composition, source, density [g/cm³]
NaBO2 (298 K), experimental, 2.5
"HgS (α, 298 K)", experimental, 8.1
"H2Ca5(AsO4)4(H2O)4 (C2/c, sainfeldite, X-ray density from cell)", experimental, 3
"SmFeO3 (perovskite, from unit-cell volume)", experimental, 7.3
"Zr5Si3 (P63/mcm, Mn5Si3 type)", experimental, 6
Na4SnBe2Si6O16(OH)4 (sorensenite), experimental, 2.9
"Cu2O (Pn-3m, cuprite, specific gravity of mineral)", experimental, 6.1
"Cu8GeS6 (β, cubic, experimental density)", experimental, 5.1